Experimental results

Mg (heat of atomization) was studied experimentally, and its cohesive energy equals 1.7 eV per atom.
Cr was studied experimentally, and its cohesive energy equals 4.1 eV per atom.
As measured, Cd (P63/mmc, hcp) is found to have a cohesive energy of 1.2 eV per atom.
Y was studied experimentally, and its cohesive energy equals 4.5 eV per atom.
AlSb was studied experimentally, and its cohesive energy equals 3.5 eV per atom.
As measured, TiO2 (P42/mnm, rutile) is found to have a cohesive energy of 6.6 eV per atom.
As measured, Os (heat of sublimation) is found to have a cohesive energy of 8.2 eV per atom.
Mo (Im-3m, bcc) was studied experimentally, and its cohesive energy equals 6.8 eV per atom.
Hg (solid) was studied experimentally, and its cohesive energy equals 0.6 eV per atom.
GaAs (bulk 3D crystal) was studied experimentally, and its cohesive energy equals 3.3 eV per atom.
KBr (Fm-3m, NaCl structure) was studied experimentally, and its cohesive energy equals 3.1 eV per atom.
I (at 298.15 K or the melting point, not 0 K) was studied experimentally, and its cohesive energy equals 1.1 eV per atom.
ZrN (Fm-3m, NaCl type) was studied experimentally, and its cohesive energy equals 7.5 eV per atom.
As measured, Am (0 K) is found to have a cohesive energy of 2.7 eV per atom.
Co (0 K) was studied experimentally, and its cohesive energy equals 4.4 eV per atom.
Ca (sublimation energy) was studied experimentally, and its cohesive energy equals 1.9 eV per atom.
Ti was studied experimentally, and its cohesive energy equals 4.8 eV per atom.
As measured, C (graphite, approximate value) is found to have a cohesive energy of 7.4 eV per atom.
GaSb was studied experimentally, and its cohesive energy equals 3 eV per atom.
Al (tabulated as surface binding energy, taken equal to cohesive energy) was studied experimentally, and its cohesive energy equals 3.4 eV per atom.
Rb2S was studied experimentally, and its cohesive energy equals 2.8 eV per atom.
As measured, Cu2S is found to have a cohesive energy of 3.5 eV per atom.
Ag2S was studied experimentally, and its cohesive energy equals 3 eV per atom.
Lu (heat of sublimation at 298 K, 298 K) was studied experimentally, and its cohesive energy equals 4.3 eV per atom.
TiC (Fm-3m, NaCl-type) was studied experimentally, and its cohesive energy equals 7.1 eV per atom.
Sr was studied experimentally, and its cohesive energy equals 1.8 eV per atom.
As measured, Y is found to have a cohesive energy of 4.4 eV per atom.
As measured, Sm (rhombohedral) is found to have a cohesive energy of 2.1 eV per atom.
Ne (solid) was studied experimentally, and its cohesive energy equals 0.019 eV per atom.
Al (fcc) was studied experimentally, and its cohesive energy equals 3.3 eV per atom.
Ta (0 K) was studied experimentally, and its cohesive energy equals 8.1 eV per atom.
As measured, Ru (heat of sublimation) is found to have a cohesive energy of 6.7 eV per atom.